Measured properties

Al (493.2 K) | measured | density 2.7 g/cm³